In the laboratory, Al2O3 (ceramic, 99.9% alumina, 3.96 g/cm3, 293 K) shows a thermal conductivity of 38.9 W/(m K). According to lab measurements, BaF2 (300 K) has a thermal conductivity of 11 W/(m K). According to lab measurements, Nb4AlC3 (P63/mmc, ceramic, Ti4AlN3 type, total, from linear fit to data, 298 K) has a thermal conductivity of 13.5 W/(m K). According to lab measurements, CrB2 (ceramic, 293 K) has a thermal conductivity of 32 W/(m K). According to lab measurements, Mg2SiO4 (forsterite, 293 K) has a thermal conductivity of 5.03 W/(m K). In the laboratory, BaO (100 K) shows a thermal conductivity of 6 W/(m K). In the laboratory, ZrC (298 K) shows a thermal conductivity of 20.6 W/(m K). In the laboratory, TiAl (polycrystal, γ, 1123 K) shows a thermal conductivity of 19 W/(m K). In the laboratory, Sn0.8Sb0.2Se (polycrystal, total, nanostructured arc-melted pellet, 675 K) shows a thermal conductivity of 0.4 W/(m K). In the laboratory, Zn (polycrystal, 293 K) shows a thermal conductivity of 108 W/(m K). In the laboratory, SrB6 (ceramic, pressed and sintered, 298 K) shows a thermal conductivity of 26 W/(m K). In the laboratory, Mo (99.9% pure) shows a thermal conductivity of 135 W/(m K). According to lab measurements, Tl (pure, 83 K) has a thermal conductivity of 62.8 W/(m K). In the laboratory, Au0.687Ag0.313 (273 K) shows a thermal conductivity of 80 W/(m K). According to lab measurements, Al (commercial purity, 85 K) has a thermal conductivity of 190 W/(m K). In the laboratory, Cu (pure, 293 K) shows a thermal conductivity of 396.6 W/(m K). In the laboratory, TiN (cubic, 293 K) shows a thermal conductivity of 38 W/(m K). In the laboratory, HgCl2 (sample pressed at 8000 atm, 83 K) shows a thermal conductivity of 1.7 W/(m K). In the laboratory, Ni0.889Cr0.111 (473 K) shows a thermal conductivity of 20.934 W/(m K). According to lab measurements, KGd(WO4)2 (monoclinic, along b) has a thermal conductivity of 3.8 W/(m K). According to lab measurements, SiO2 (amorphous, fused quartz, 373.2 K) has a thermal conductivity of 1.48 W/(m K). According to lab measurements, GeTe (750 K) has a thermal conductivity of 3.7 W/(m K). In the laboratory, Sn (194 K) shows a thermal conductivity of 73 W/(m K). According to lab measurements, Si (film, n+ doped polysilicon, CMOS layer, 300 K) has a thermal conductivity of 24 W/(m K). According to lab measurements, Sr5(VO4)3F (undoped) has a thermal conductivity of 1.7 W/(m K). In the laboratory, UBi2 (300 K) shows a thermal conductivity of 17 W/(m K). According to lab measurements, SiC (ceramic, technical ceramic, density 3.0 g/cm3, 298 K) has a thermal conductivity of 71 W/(m K). According to lab measurements, MgAl2O4 (ceramic, spinel, 773 K) has a thermal conductivity of 9 W/(m K). In the laboratory, BN (polycrystal, pyrolytic, 4.4% porosity, in the basal plane, 200 K) shows a thermal conductivity of 480 W/(m K). In the laboratory, Pb (293 K) shows a thermal conductivity of 34.87 W/(m K). According to lab measurements, TaB2 has a thermal conductivity of 13 W/(m K). According to lab measurements, Zn (194 K) has a thermal conductivity of 124 W/(m K).